Experimental results

Be (film, deposited at 480-550 °C, 298 K) | lab-measured | microindentation hardness 215 kgf/mm²
W (metal substrate under boride layer) | lab-measured | microindentation hardness 300 kgf/mm²
Cr2N (hexagonal, 50 g load) | lab-measured | microindentation hardness 1570 kgf/mm²
Mg2Si (Fm-3m, CaF2 type, 298 K) | lab-measured | microindentation hardness 457 kgf/mm²
Zr0.67Y0.6Pr0.06O2.33 (Fm-3m, cubic fluorite) | lab-measured | microindentation hardness 1360 kgf/mm²
MoSi2 (I4/mmm, tetragonal) | lab-measured | microindentation hardness 1260 kgf/mm²
Ce5Si3 | lab-measured | microindentation hardness 597 kgf/mm²
TiB2 (film, CVD coating deposited at 600 C, 6 nm grain size) | lab-measured | microindentation hardness 2900 kgf/mm²
Mo2C (hexagonal, L'3 type, 50 g load) | lab-measured | microindentation hardness 1950 kgf/mm²
GdS ((100) face, 50 g load, cleavage plane) | lab-measured | microindentation hardness 290 kgf/mm²
CrB2 (120 g load) | lab-measured | microindentation hardness 2150 kgf/mm²
WC (load 30 g) | lab-measured | microindentation hardness 1780 kgf/mm²
ThSi2 (I41/amd, polycrystal, tetragonal ThSi2 type, hot-pressed, 100 g load) | lab-measured | microindentation hardness 1120 kgf/mm²
Co3B (load 50 g) | lab-measured | microindentation hardness 1150 kgf/mm²
Fe3O4 (magnetite, natural mineral, mean value) | lab-measured | microindentation hardness 560 kgf/mm²
Ni2P (hexagonal) | lab-measured | microindentation hardness 599 kgf/mm²